Laboratory data

Eu0.52Sr0.48S (re-entrant spin glass, no true long-range ferromagnetic order found by neutron diffraction) was studied experimentally, and its Curie temperature equals 3 K.
La0.35Pr0.35Sr0.3MnO3 (film, perovskite, approximate value, epitaxial film) was studied experimentally, and its Curie temperature equals 300 K.
Pr0.5Gd0.1Sr0.4MnO3 was studied experimentally, and its Curie temperature equals 258 K.
As measured, La0.7Sr0.3MnO3 (rhombohedral) is found to have a Curie temperature of 360 K.
Gd2Co17 (R-3m, rhombohedral Th2Zn17 type) was studied experimentally, and its Curie temperature equals 1213 K.
Fe4(Fe(CN)6)3(H2O)15 was studied experimentally, and its Curie temperature equals 5.6 K.
Ni75.6Al24.4 (Pm-3m, Cu3Au type) was studied experimentally, and its Curie temperature equals 38.2 K.
As measured, CuCrRhSe4 is found to have a Curie temperature of 255 K.